Measured properties

DySb (Fm-3m, NaCl type, type-II, zero field, tetragonally distorted below transition) by measurement -> magnetic order antiferromagnetic
Ga0.875Mn0.125As (film) by measurement -> magnetic order ferromagnetic
MnCu2Sn (Fe3Al type) by measurement -> magnetic order ferromagnetic
HoTiO3 (non-collinear) by measurement -> magnetic order ferrimagnetic
Fe2O3 (cubic spinel) by measurement -> magnetic order ferrimagnetic
NiTa3S6 (P6322) by measurement -> magnetic order antiferromagnetic
LaFeAsO (polycrystal, 2 K) by measurement -> magnetic order antiferromagnetic
MnSn2 (tetragonal) by measurement -> magnetic order antiferromagnetic
Fe3Zr (Fm-3m, Mn23Th6 type) by measurement -> magnetic order ferromagnetic
Ce7Ni3 (P63mc, Th7Fe3 type) by measurement -> magnetic order antiferromagnetic
Gd5Ge2Si2 (Pnma, orthorhombic oP36) by measurement -> magnetic order ferromagnetic
Ca0.85Sr0.15CuO2 (powder) by measurement -> magnetic order antiferromagnetic